Values from experiment

Measurements on Ti0.9V0.1C0.35 (fcc) yield a density of 4.424 g/cm³.
By experiment, one obtains for FeAl (Pm-3m, B2) a density of 5.5 g/cm³.
By experiment, one obtains for Na2BeSi2O6 (Fdd2, chkalovite, calculated from cell) a density of 2.68 g/cm³.
Measurements on NaCaB5O8(OH)2(H2O)3 (P21/c, tuzlaite, from X-ray cell) yield a density of 2.23 g/cm³.
Measurements on Re3B (orthorhombic, theoretical density) yield a density of 19.36 g/cm³.
Measurements on C (diamond, 300 K) yield a density of 3.53 g/cm³.
Measurements on NiFe2O4 yield a density of 5.37 g/cm³.
Measurements on K4Cu8Ge3S12 (cubic, from X-ray cell) yield a density of 3.049 g/cm³.
By experiment, one obtains for LiAlSiO4 (eucryptite) a density of 2.67 g/cm³.
By experiment, one obtains for PtMnSb (F-43m, C1b, slowly cooled from 850 C, ordered) a density of 10.38 g/cm³.
By experiment, one obtains for Rb2Se (cubic, 298 K) a density of 3.22 g/cm³.
By experiment, one obtains for Ca0.5Th0.5AsO4 (I41/amd, zircon, directly measured density) a density of 5.479 g/cm³.
By experiment, one obtains for Be3Al2Si6O18 (beryl, specific gravity, natural mineral) a density of 2.7 g/cm³.
By experiment, one obtains for Ca3Be2(PO4)2(PO3OH)2(H2O)4 (P-1, parafransoletite) a density of 2.54 g/cm³.
Measurements on BiOBr (P4/nmm, tetragonal, E0_1 type) yield a density of 8.082 g/cm³.
By experiment, one obtains for MgBr2 (hexagonal, 298 K) a density of 3.72 g/cm³.